With a bandgap of approximately 0.22 eV, Cu2CeSe3 is a narrow-gap material. Ce2Zn17 is a metallic conductor, and has no bandgap. What is the bandgap of Ce3Al? It has none, as it is a metal. Another example is CeO2, with a bandgap of approximately 3.2 eV.